{"formula": "MgAl2O4 (Fd-3m, ceramic, spinel, approximate, spark plasma sintered at 1350 °C, >99.9% dense)", "source": "lab-measured", "Vickers hardness [GPa]": 16}
{"formula": "NbB2 (P6/mmm, C32, 50 g load)", "source": "lab-measured", "Vickers hardness [GPa]": 25.5}